{"formula": "Cu3BiS3 (2p3/2, before surface cleaning, for Cu)", "source": "lab-measured", "core-level binding energy [eV]": 932.01}
{"formula": "Ti (2p3/2, for Ti)", "source": "lab-measured", "core-level binding energy [eV]": 453.8}
{"formula": "Cd (4d3/2, relative to Fermi level, for Cd)", "source": "lab-measured", "core-level binding energy [eV]": 11.5}
{"formula": "MoO3 (Pnma, film, α, orthorhombic, 3d5/2, unetched surface, for Mo)", "source": "lab-measured", "core-level binding energy [eV]": 232.8}
{"formula": "CuAgSe (2p3/2, for Cu)", "source": "lab-measured", "core-level binding energy [eV]": 931.9}
{"formula": "Cs (3d5/2, for Cs)", "source": "lab-measured", "core-level binding energy [eV]": 726}
{"formula": "SbSI (powder, 3d3/2, C 1s at 284.5 eV, for Sb)", "source": "lab-measured", "core-level binding energy [eV]": 538.9}
{"formula": "Ta (3d3/2, for Ta)", "source": "lab-measured", "core-level binding energy [eV]": 1793}
{"formula": "SiO2 (amorphous, film, Si 2p, water-washed surface, referenced to C 1s at 284.6 eV, for Si)", "source": "lab-measured", "core-level binding energy [eV]": 102.9}
{"formula": "Hf (4p3/2, for Hf)", "source": "lab-measured", "core-level binding energy [eV]": 380}
{"formula": "InTe (3d5/2, for In)", "source": "lab-measured", "core-level binding energy [eV]": 444.3}
{"formula": "Au (4f7/2, relative to Fermi level, calibration reference, for Au)", "source": "lab-measured", "core-level binding energy [eV]": 83.9}